Experimental results

| composition | Schottky barrier for electrons [eV], measured |
|---|---|
| Si (n-type, highest reported value, with Pb, 300 K) | 0.79 |
| TiO2 (35 nm sputtered Au, in air, barrier raised by adsorbed oxygen, with Au, 488 K) | 1.31 |
| GaAs ((110) face, n-type, atomically clean surface, with Be, 300 K) | 0.82 |
| Al0.25Ga0.75N (strained layer on GaN with 2DEG, with Ni) | 1.27 |
| GaAs (thick diode, with Hg) | 0.72 |
| GaN (n-type, chemically cleaned, air-exposed, with Al) | 0.8 |
| ZnO (n-type, sputtered W, annealed at 700 C, ozone cleaned, with W) | 0.49 |
| ZnO (with Au) | 0.71 |
| Si (n-type, typical value, with Pt) | 0.85 |
| Al0.09Ga0.91N (film, Ni/Au contact, as-deposited, with Ni) | 0.892 |
| SiC (P63mc, (0001) face, 4H, laterally homogeneous, extrapolated to n=1, with Pt) | 1.68 |
| GaN (n-type, NH3 vapor cleaned, with Pt) | 1.2 |
| GaN (film, 3e+17 carriers per cm³, n-type, flat-band barrier, as-deposited Ti, with Ti, 298 K) | 0.58 |
| SiC (P63mc, (0001) face, 4H, Si face, zero-field barrier, with Au) | 1.8 |
| Ge (n-type, with W) | 0.52 |
| GaAs ((110) face, 1e+17 carriers per cm³, n-type, metal deposited as preformed clusters, Fermi level below CBM, with Ga) | 0.34 |